Values from experiment

Researchers measured NaBr (Fm-3m, rocksalt, 293 K) and found that its linear thermal expansion coefficient is 42 10⁻⁶/K. Researchers measured Zr0.942Y0.058O1.971 (ceramic, ZrO2 with 3 mol% Y2O3, 298 to 1723 K) and found that its linear thermal expansion coefficient is 12.66 10⁻⁶/K. When BeAl2O4 (alexandrite (chrysoberyl), Cr-doped, along b) is measured, the linear thermal expansion coefficient is 6.1 10⁻⁶/K. When BiB3O6 (along a, 298 to 573 K) is measured, the linear thermal expansion coefficient is -25.6 10⁻⁶/K. Researchers measured Fe (α, bcc, mean coefficient, 298 K) and found that its linear thermal expansion coefficient is 12 10⁻⁶/K. Researchers measured SiO2 (amorphous, IR grade, 173 to 473 K) and found that its linear thermal expansion coefficient is 0.39 10⁻⁶/K. Researchers measured VAl3 and found that its linear thermal expansion coefficient is 13.5 10⁻⁶/K. Researchers measured MgAl2O4 (spinel, 373 to 1173 K) and found that its linear thermal expansion coefficient is 8.9 10⁻⁶/K.